Laboratory data

- ErPd2Si (Pnma, Fe3C type): Curie-Weiss temperature (measured) 1 K
- U0.8Y0.2Ga2 (P6/mmm, AlB2 type): Curie-Weiss temperature (measured) 68 K
- NiPtF6 (R-3, LiSbF6 type): Curie-Weiss temperature (measured) 4 K
- Na2CoAlF7: Curie-Weiss temperature (measured) -107 K
- DyVO3 (distorted perovskite, annealed sample): Curie-Weiss temperature (measured) 0 K
- CrMn2O4 (spinel): Curie-Weiss temperature (measured) -300 K
- CePt2Sn2: Curie-Weiss temperature (measured) -25.1 K
- Eu1.003O (Eu-rich, metal-insulator type, approximate composition): Curie-Weiss temperature (measured) 79.5 K
- CeCuSi (P6/mmm, AlB2 type): Curie-Weiss temperature (measured) -30 K
- GdFe4As12 (Im-3, filled skutterudite): Curie-Weiss temperature (measured) 23 K
- FeSn (P6/mmm): Curie-Weiss temperature (measured) -158 K
- ErAgSe2 (polycrystal, ErAgSe2 type, Curie-Weiss fit 40-300 K): Curie-Weiss temperature (measured) -2.8 K